Co2FeAl0.5Si0.5 (film, Heusler, epitaxial film, low temperature) by measurement -> saturation moment per atom 1.38 μB
Rh2FeSn (tetragonally distorted Heusler, 4.2 K) by measurement -> saturation moment per atom 0.925 μB
Co (hexagonal, saturation moment at 0 K, 0 K) by measurement -> saturation moment per atom 1.715 μB
Tb3Fe5O12 (Ia-3d, garnet) by measurement -> saturation moment per atom 0.91 μB
TbFe1.2Mn0.8 (Fd-3m, powder, C15 (MgCu2 type), 4.2 K) by measurement -> saturation moment per atom 2 μB
GdCo12B6 (R-3m, at 2 T, 4 K) by measurement -> saturation moment per atom 0.0716 μB
LaMnSi (P4/nmm, PbFCl type) by measurement -> saturation moment per atom 0.08 μB
Fe (bcc, from saturation magnetization) by measurement -> saturation moment per atom 2.22 μB